Measured properties

Researchers measured TlCl (cation migration, for Tl) and found that its vacancy migration energy is 0.5 eV. Researchers measured KCl (anion vacancy, for Cl) and found that its vacancy migration energy is 0.9 eV. Researchers measured CaF2 (Fm-3m, fluorite, anion vacancy motion enthalpy, for F) and found that its vacancy migration energy is 0.6 eV. When KBr (anion vacancy, for Br) is measured, the vacancy migration energy is 0.87 eV.